Measured properties

compound	unit cell (experimental)
Na4C60 (body-centred monoclinic polymer)	a = 11.235 Å, b = 11.719 Å, c = 10.276 Å
RbErP2O7 (NaFeP2O7 (I) type)	a = 7.681 Å, b = 10.881 Å, c = 8.631 Å
Sc2TeO6 (hexagonal)	a = 8.74 Å, c = 4.8 Å
Co2TiGe (Heusler)	a = 5.807 Å
Na3.18Sr2.82AlSb4 (hexagonal, 200 K)	a = 10.159 Å, c = 7.951 Å
Ca (α, 299 K)	a = 5.588 Å
NaB3O5 (β, 295 K)	a = 8.99 Å, b = 11.033 Å, c = 12.107 Å
NpOS (P4/nmm, PbFCl type)	c = 6.623 Å